Reported measurements

NiO (film, direct-gap Tauc plot, epitaxial film on MgO, optical transmission, 298 K) | experimental | optical gap 3.56 eV
SrGa1.07In0.93S4 (film, approximate, Ce-doped, reabsorption seen in cathodoluminescence) | experimental | optical gap 2.5 eV
CdS (film, chemical bath film, annealed in N2, UV-visible transmission) | experimental | optical gap 2.27 eV
ZrO2 (film, orthorhombic, annealed in air at 1073 K, direct-gap extrapolation, optical transmittance) | experimental | optical gap 5.93 eV
La2NiO4 | experimental | optical gap 4.0 eV
CuCrO2 (film, 2e+19 carriers per cm³, p-type, Mg-doped) | experimental | optical gap 3.11 eV
GeS (direct, E parallel to a, along a, 300 K) | experimental | optical gap 1.65 eV
Nb2O5 | experimental | optical gap 3.35 eV
As2Se3 (approximate) | experimental | optical gap 1.9 eV
V2O5 (E parallel to b, along b) | experimental | optical gap 2.19 eV
InSb (direct, 300 K) | experimental | optical gap 0.18 eV
TiO2 (amorphous, film, sputtered at room temperature, as deposited, absorbance) | experimental | optical gap 3.44 eV